Experiments find that Cr3C2 (approximate, from specific gravity) has a density of 6.7 g/cm³.

Experiments find that Cs2Ge4Se10 (monoclinic) has a density of 4.471 g/cm³.

Experiments find that KAlSi3O8 (P-1, microcline) has a density of 2.6 g/cm³.

Experiments find that Cu (commercial-purity tough-pitch copper) has a density of 8.92 g/cm³.